| formula | core-level binding energy [eV], lab-measured |
|---|---|
| Zn (L1 (2s), for Zn) | 1194 |
| Li2Si2O5 (amorphous, Si 2p, main component, pristine glass, for Si) | 102.1 |
| MnSe2 (powder, Mn 2p3/2, for Mn) | 642.2 |
| Si3N4 (N 1s, for N) | 397.4 |
| Co (2p1/2, for Co) | 793.4 |
| K2Ni(CN)4 (2s, for Ni) | 1009 |
| BP (2p, for P) | 129.5 |
| MoS2 (film, 3d5/2, on epitaxial graphene/SiC, for Mo) | 229.3 |
| ZnS (powder, 2p, lower-energy peak of doublet, for Zn) | 1021.8 |
| K2PtBr4 (4f7/2, for Pt) | 73.7 |
| Rb (4p1/2, for Rb) | 16.4 |
| SN (2p1/2, polymeric (SN)x, for S) | 164.5 |
| Tm (4p1/2, for Tm) | 386 |
| CsCl (3d5/2, for Cs) | 724.9 |
| Ce (M4, for Ce) | 902 |
| Os (M2 (3p1/2), for Os) | 2792 |